By experiment, one obtains for BaTiO3 (Pm-3m, cubic perovskite, cubic phase, above 393 K, 1000 K) a volume thermal expansion coefficient of 44 10⁻⁶/K.
By experiment, one obtains for CsCl (Pm-3m, bcc, 300 K) a volume thermal expansion coefficient of 141 10⁻⁶/K.
Measurements on NaF (mean over range, 89 to 194 K) yield a volume thermal expansion coefficient of 68 10⁻⁶/K.
Measurements on LiF (powder, equation-of-state fit) yield a volume thermal expansion coefficient of 105 10⁻⁶/K.